Values from experiment

MnZn2SiO5(H2O) (at 589 nm, hodgkinsonite, greatest principal value) was studied experimentally, and its refractive index equals 1.746.
KCl (at 10600 nm) was studied experimentally, and its refractive index equals 1.45.
NaCl (at 277.8 nm) was studied experimentally, and its refractive index equals 1.622.
InP (at 1350 nm) was studied experimentally, and its refractive index equals 3.2.
As measured, RbTi(SO4)2(H2O)12 (at 670.8 nm, alum) is found to have a refractive index of 1.465.
As measured, Al2O3 (at 576.96 nm, in the basal plane, 297 K) is found to have a refractive index of 1.7688.
As measured, Ca2Be3O5 (Fm-3m) is found to have a refractive index of 1.638.
As measured, Cs2Mn(SO4)2(H2O)6 (P21/c, at 434 nm, Tutton salt, least principal value, 298 K) is found to have a refractive index of 1.5046.
As measured, CeO2 (film, at 550 nm, evaporated) is found to have a refractive index of 2.2.
As measured, ZnSiF6(H2O)6 is found to have a refractive index of 1.3824.
As measured, NaCa3(UO2)(CO3)3(SO4)F(H2O)10 (at 589 nm, schröckingerite, least principal value) is found to have a refractive index of 1.491.
As measured, CdS (at 589 nm, hexagonal (6mm), along c) is found to have a refractive index of 2.519.